[lab-measured] GdFe6Co3Ti2 (CeMn6Ni5 type): unit cell = a = 8.226 Å, c = 4.857 Å
[lab-measured] Pd4.8P (mP20): unit cell = a = 5.004 Å, b = 7.606 Å, c = 8.416 Å
[lab-measured] CuFe2(OH)2(PO4)2 (hentschelite): unit cell = a = 6.984 Å, b = 7.786 Å, c = 7.266 Å
[lab-measured] TlAlF4 (P4/mmm, tP6, 573 K): unit cell = a = 3.649 Å, c = 6.414 Å
[lab-measured] Ni48.8Mn29.7Ga21.5 (7M martensite, near-orthorhombic cell in cubic parent axes): unit cell = a = 6.19 Å, b = 5.8 Å, c = 5.53 Å
[lab-measured] CeNiBN (tetragonal): unit cell = a = 3.585 Å, c = 7.514 Å
[lab-measured] Ba0.5Sr0.5Co0.2Fe11.8O19 (ceramic, M-type hexagonal ferrite): unit cell = a = 5.89 Å, c = 23.11 Å
[lab-measured] Co0.45Fe0.9Mn1.65O4 (spinel, tetragonally distorted, c/a > 1): unit cell = a = 8.47 Å
[lab-measured] KMg3AlSi3O10F2 (fluorophlogopite, 973 K): unit cell = a = 5.337 Å, b = 9.24 Å, c = 10.253 Å
[lab-measured] YBa2Cu3O7 (nominal O7): unit cell = a = 3.824 Å
[lab-measured] Sm2S3 (I-43d, polycrystal, Th3P4 type, defect structure, random Sm vacancies): unit cell = a = 8.447 Å
[lab-measured] SbSBr (orthorhombic, ferroelectric): unit cell = a = 8.168 Å, b = 9.7 Å, c = 3.942 Å
[lab-measured] KB5H4O10 (298 K): unit cell = a = 9.482 Å, b = 7.518 Å, c = 11.415 Å
[lab-measured] Ni48Mn39In10Si3 (Pm-3m, polycrystal, B2, as-spun ribbon, 298 K): unit cell = a = 2.982 Å
[lab-measured] PbTiO3 (Pm-3m, cubic perovskite, cubic phase): unit cell = a = 3.964 Å
[lab-measured] AlPO4 (berlinite (trigonal), 373 K): unit cell = a = 4.95 Å, c = 10.948 Å
[lab-measured] Ca(UO2)3(CO3)4(H2O)3 (fontanite): unit cell = a = 15.337 Å, b = 17.051 Å, c = 6.931 Å
[lab-measured] RuPS (arsenopyrite type, 298 K): unit cell = a = 5.762 Å
[lab-measured] BaTm0.5Ta0.5O3 ((NH4)3FeF6 type): unit cell = a = 8.406 Å
[lab-measured] NaOH (B33 type): unit cell = a = 3.4 Å, b = 11.32 Å, c = 3.4 Å
[lab-measured] Ba2Ni3F10: unit cell = a = 18.542 Å, b = 5.958 Å, c = 7.821 Å
[lab-measured] NiSi2 (cubic, 298 K): unit cell = a = 5.395 Å
[lab-measured] WO2 (powder, after spark plasma sintering): unit cell = a = 5.575 Å, b = 4.9 Å, c = 5.663 Å
[lab-measured] Mo2B (tetragonal): unit cell = a = 5.543 Å